Values from experiment

composition, source, magnetic order
"CuInVO5 (P21/c, powder)", measured, antiferromagnetic
PbFe11AlO19 (magnetoplumbite), measured, ferrimagnetic
Mn5Ga8, measured, ferromagnetic
Ni3(Fe(CN)6)2, measured, ferromagnetic
"EuSe (Fm-3m, rock salt, low field, below 1.8 K; metamagnetic)", measured, antiferromagnetic
"O2 (solid, low temperature)", measured, antiferromagnetic
"Cr (Im-3m, bcc, incommensurate)", measured, antiferromagnetic
"FeOOH (goethite (α), canted sublattice usually gives weak net moment)", measured, antiferromagnetic
"CrI3 (film, bilayer, antiferromagnetic coupling between layers)", measured, antiferromagnetic
YTiO3, measured, ferromagnetic
UAs0.75S0.25 (in fields below 3 kOe), measured, antiferromagnetic
Mn3GaN (noncollinear), measured, antiferromagnetic
Fe0.49Rh0.51 (quenched from 1300 K; ferromagnetic above 313 K), measured, antiferromagnetic
"Ge0.95Mn0.05Te (Fm-3m, B1)", measured, ferromagnetic
Ca2Fe2O5, measured, antiferromagnetic
"FeBO3 (easy-plane, with Dzyaloshinskii field)", measured, antiferromagnetic